Measured properties

Researchers measured Cd (self-diffusion, for Cd) and found that its activation energy of diffusion is 76 kJ/mol.
Researchers measured Sn (for Cu, 413 to 503 K) and found that its activation energy of diffusion is 33 kJ/mol.